Values from experiment

| compound | linear thermal expansion coefficient [10⁻⁶/K], measured |
|---|---|
| MgO (nominal average) | 9 |
| NbO2 (P42/mnm, rutile, along a, 1173 K) | 4.3 |
| Pa (303 to 973 K) | 9.9 |
| Ta2N (hexagonal) | 5.2 |
| LiLuF4 (Ho-doped laser crystal, along c) | 11 |
| LaGaO3 (303 to 773 K) | 9 |
| Au0.563Cu0.437 (273 to 593 K) | 15 |
| Yb (400 K) | 26 |
| MgF2 (at 273 or 293 K, in the basal plane) | 8.9 |
| La0.5Sr0.5MnO3 | 13 |
| Cu (polycrystal, annealed) | 17 |
| Se (amorphous, 200 K) | 38 |
| As0.1Se0.9 (amorphous) | 44 |
| Al2O3 (sapphire, 298 K) | 5.3 |
| Ti (along a, 298 to 498 K) | 11 |
| WSi2 (273 to 1473 K) | 7.9 |
| Sr2Al2SiO7 | 12 |
| Th (293 to 373 K) | 10 |
| Fe0.905Co0.095 (provisional evaluated values, well-annealed alloy, 10 wt% Co, 293 K) | 10 |
| Cu (polycrystal, oxygen-free high-conductivity copper) | 17 |
| ZnS (F-43m, sphalerite, mean linear coefficient, alpha_1000) | 9 |
| Nb2SnC (211 MAX phase, along c) | 14 |
| H2O (ice, near the melting point, not room temperature) | 55 |
| Fe0.533Co0.467 (polycrystal, pressed and sintered, slightly porous) | 9.5 |
| V (293 to 373 K) | 7.9 |
| V2GeC (average over a and c axes) | 9.9 |
| Al2O3 (R-3c, ruby, lightly Cr-doped, along a) | 6.7 |
| U (α, along c, 293 K) | 19 |
| LaAlO3 (perovskite) | 10 |
| WC (P-6m2, WC-type (Bh), along c) | 7.3 |
| Be (polycrystal, grade I-70A, contains minor BeO) | 11 |
| UO2 (300 K) | 9.8 |